Measured properties

formula & method & density [g/cm³] \\
\hline
Pu (δ', tetragonal) & experiment & 16 \\
Pt (wrought metal) & experiment & 21.45 \\
Pb9Cu8Ag3Cl21(OH)16(H2O) (I4/mmm, boleite) & experiment & 5.054 \\
(NH4)2SiF6 (P-3m1, bararite) & experiment & 2.152 \\
Mg2B6O11(H2O)15 (inderite) & experiment & 1.78 \\
Hg (solid, 234 K) & experiment & 14.19 \\
NiTiO3 (hexagonal, 298 K) & experiment & 5 \\
Al18B4O33 (orthorhombic, whisker) & experiment & 2.93 \\
BaSn2S3 (powder, β, orthorhombic, experimental, below X-ray density) & experiment & 4.819 \\
InSbO4 (tetragonal, calculated from lattice parameters) & experiment & 6.89 \\
Ca2Al2SiO7 (P-421m, gehlenite) & experiment & 3.07 \\
TlGdTe2 (R-3m, α-NaFeO2 type) & experiment & 7.26 \\
V (bcc, 293 K) & experiment & 6.09 \\
EuF2 (293 K) & experiment & 6.495 \\
NaAlSi2O6 (jadeite, natural gem mineral) & experiment & 3.34 \\
Te (tellurium, calculated from unit cell) & experiment & 6.2365 \\
CuGaS2 (I-42d, chalcopyrite) & experiment & 4.35 \\
S (specific gravity relative to water) & experiment & 2 \\
Fe0.9Mn0.1PO4 (Pnma, η) & experiment & 3.66 \\
BaYb2S4 (Pnma, CaFe2O4 type) & experiment & 5.9 \\
UCu2Sn (hexagonal) & experiment & 10.72 \\
NaAl(SO4)2(H2O)12 (soda alum) & experiment & 1.68 \\
ZnAl2S4 (P63mc, wurtzite, direct experimental density, not x-ray) & experiment & 2.65 \\
PbO (β, orthorhombic (massicot)) & experiment & 9.6 \\
TiC (cubic, theoretical) & experiment & 4.92 \\
SrSe & experiment & 4.544 \\
Na6(SO4)2CO3 (Pmmn, burkeite) & experiment & 2.57 \\
AmCl3 (P63/m) & experiment & 5.76 \\
CaEr2S4 (orthorhombic) & experiment & 5.18 \\
Bi12GeO20 & experiment & 9.29 \\
Mn2O3 (given as specific gravity) & experiment & 4.81 \\
ZnCO3 (R-3c, smithsonite) & experiment & 4.44 \\